{"formula": "Al2O3 (ceramic, 99% Al2O3, approximate, microwave substrate)", "source": "measured", "static permittivity": 9.7}
{"formula": "SrBi2Ta2O9 (film, 240 nm film, Pt/SBT/Pt capacitor)", "source": "measured", "static permittivity": 250}
{"formula": "SiO2 (amorphous, nominal value)", "source": "measured", "static permittivity": 3.78}
{"formula": "CdS", "source": "measured", "static permittivity": 10.3}
{"formula": "BaTi0.4Ga0.3Nb0.3O3 (ceramic, at microwave frequency)", "source": "measured", "static permittivity": 66}
{"formula": "MgTiO3 (at microwave frequency)", "source": "measured", "static permittivity": 17}
{"formula": "Ba4.032Sr0.168Sm9.2Ti18O54 (ceramic, microwave frequency)", "source": "measured", "static permittivity": 80.6}
{"formula": "Ge (Fd-3m, diamond)", "source": "measured", "static permittivity": 15.5}